Experimental results

As measured, CaMgAl(PO4)2(OH)(H2O)4 (at 589 nm, overite, least principal value) is found to have a refractive index of 1.6. As measured, MgSeO4(H2O)6 (at 589 nm, least principal value) is found to have a refractive index of 1.5.